composition & method & unit cell \\
\hline
Cd3P2 (tetragonal) & experiment & c = 12.28 Å \\
Sm6CoGe2S14 (hexagonal) & experiment & c = 5.747 Å \\
Pb2V2(VO)(PO4)4 & experiment & a = 17.747 Å, b = 18.051 Å, c = 9.344 Å \\
InAlCoO4 (R-3m, (1,1)-type) & experiment & a = 3.301 Å \\
Dy0.33TaO3 (monoclinic perovskite, monoclinic angle is gamma) & experiment & a = 3.83 Å, b = 3.83 Å, c = 7.75 Å \\
GdCo2 (degassed in ultrahigh vacuum at about 950 C) & experiment & a = 7.245 Å \\
Pb5Bi18Se32 (monoclinic) & experiment & a = 35.667 Å, b = 4.167 Å, c = 21.53 Å \\
MoSi2 (P6222, CrSi2 type (C40), high-temperature) & experiment & a = 4.642 Å \\
NbO (B1 with vacancy ordering) & experiment & a = 4.211 Å \\
SmP5O14 (monoclinic I) & experiment & a = 8.75 Å, b = 8.944 Å, c = 12.99 Å \\
MgSn(OH)6 (Pn-3m, cubic) & experiment & a = 7.77 Å \\
CuAlTe2 (I-42d, chalcopyrite, 298 K) & experiment & a = 5.976 Å, c = 11.8 Å \\
PbN2S2(NH3) (monoclinic) & experiment & b = 16.21 Å \\
Ca3Si3O8(OH)2 (rosenhahnite) & experiment & a = 6.955 Å, b = 9.484 Å, c = 6.812 Å \\
Fe3.75Ni5.25S8 (Fm-3m, pentlandite, Co9S8 type, 298 K) & experiment & a = 10.095 Å \\
Ca3Mg0.06Al0.11Si0.89O5 (M3, supercell, Z = 36) & experiment & a = 33.08 Å, b = 7.07 Å, c = 18.56 Å \\
OsSb2 (loellingite) & experiment & a = 5.941 Å \\
RbReO4 (I41/a, H0_4 type) & experiment & a = 5.81 Å, c = 13.2 Å \\
Ca10(SiO4)3(SO4)3F1.2Cl0.8 (powder, hexagonal) & experiment & a = 9.531 Å, c = 6.918 Å \\
CrY2Se4 (orthorhombic) & experiment & a = 7.27 Å, b = 11.7 Å, c = 6 Å \\
Hg0.5Fe1.5SnS4 & experiment & a = 10.56 Å \\
Ni10P3Sn5 (Ni10P3Sn5 type, triclinic, annealed at 700 °C, in Ni-P-Sn multiphase sample) & experiment & a = 6.46 Å \\
Au0.80Cu0.03In0.17 (P63/mmc, powder, hcp ζ, quenched from 475 °C, 303 K) & experiment & a = 2.9 Å, c = 4.779 Å \\
Mg(H2PO2)2(H2O)6 (cubic) & experiment & a = 10.31 Å \\
Sr2Fe1.5Cr0.5O5 (Pm-3m, cubic, disordered oxygen vacancies) & experiment & a = 3.945 Å \\
PbS (Fm-3m, galena) & experiment & a = 5.924 Å \\
Ca(VO)(Si4O10)(H2O)4 (cavansite, Pcmn setting) & experiment & a = 9.778 Å, b = 13.678 Å, c = 9.601 Å \\
PrCo2.7Ga2.3 (HoNi2.6Ga2.4 type) & experiment & a = 8.876 Å, c = 4.111 Å \\
CoCr2O4 (Fd-3m, spinel) & experiment & a = 8.319 Å \\
BaBr2 (orthorhombic) & experiment & a = 9.858 Å, b = 8.264 Å, c = 4.958 Å \\
KMg3(AlSi3O10)(OH)2 (phlogopite 1M, 298 K) & experiment & a = 5.314 Å, b = 9.204 Å, c = 10.314 Å \\
TiSi2 (TiSi2 type (C54)) & experiment & a = 8.253 Å, b = 4.783 Å, c = 8.54 Å \\